- Bi4Cu4S9 (Pnma, mean of three short bonds per Bi, for Bi-S): bond length (lab-measured) 2.72 Å
- CsCl (Pm-3m, CsCl type, for Cs-Cl): bond length (lab-measured) 3.566 Å
- Mn2O7 (terminal Mn=O bonds, for Mn-O): bond length (lab-measured) 1.58 Å
- K2PdCl4 (for Pd-Cl): bond length (lab-measured) 2.29 Å
- Sn2F6 (Fm-3m, powder, γ, ordered ReO3 type, Sn(II) site, for Sn-F, 497 K): bond length (lab-measured) 2.29 Å
- Ca2ZnSi2O7 (mean over SiO4 tetrahedra, for Si-O): bond length (lab-measured) 1.618 Å
- Th0.9Ge2 (oC12, for Ge-Ge): bond length (lab-measured) 2.62 Å
- Sc (P63/mmc, hexagonal, for Sc-Sc): bond length (lab-measured) 3.26 Å
- TlS (Tl+ site, 8-coordinate, for Tl-S): bond length (lab-measured) 3.32 Å
- BiCl3 (for Bi-Cl): bond length (lab-measured) 2.48 Å
- Cr5O12 (Pbcn, Cr(VI)-O(6) bond, for Cr-O): bond length (lab-measured) 1.54 Å
- SrBe3O4 (Sr-O(1) bond, for Sr-O): bond length (lab-measured) 2.65 Å
- Tl0.33TaSe2 (for Ta-Se): bond length (lab-measured) 2.603 Å
- NiP2 (C2/c, PdP2 type, two of four bonds, for Ni-P, 298 K): bond length (lab-measured) 2.208 Å
- LaFe4Sb12 (filled skutterudite, for La-Sb): bond length (lab-measured) 3.41 Å
- K2MoOCl5 (Cl cis to oxo, for Mo-Cl): bond length (lab-measured) 2.4 Å